Experiment gives K4Fe(CN)6(H2O)3 (273 to 310 K) a heat capacity of 114.5 cal/(mol K).

Experiments find that Nd (293 K) has a heat capacity of 7.15 cal/(mol K).